Measured properties

composition, source, density [g/cm³]
Ag2HgI4, experimental, 5.93
"Ba3Mn2Fe24O41 (P63/mmc, Z-type hexaferrite)", experimental, 5.33
Ni (electroformed), experimental, 8.9
(NH4)2HPO4 (monoclinic), experimental, 1.62